Laboratory data

Researchers measured Ge (acceptor, for Be) and found that its defect level above the valence band is 0.025 eV.
When Si (single acceptor, for Zn, 298 K) is measured, the defect level above the valence band is 0.31 eV.
Researchers measured GaN (acceptor, substitutional on Ga site, for Mg) and found that its defect level above the valence band is 0.17 eV.
When Ge (acceptor, for Zn) is measured, the defect level above the valence band is 0.033 eV.
When Si (interstitial Al, tetrahedral site, double donor (+/++), approximate, for Al) is measured, the defect level above the valence band is 0.17 eV.
Researchers measured Si (acceptor, for Be) and found that its defect level above the valence band is 0.19 eV.
Researchers measured Si (donor, interstitial, for Os) and found that its defect level above the valence band is 0.3 eV.
When GaP (deep donor, O0/O+ transition, P site, for O) is measured, the defect level above the valence band is 1.5 eV.